Reported measurements

compound & method & elastic constant C12 [GPa] \\
\hline
LiCsSO4 (Pcmn axis setting, 298 K) & experiment & 32 \\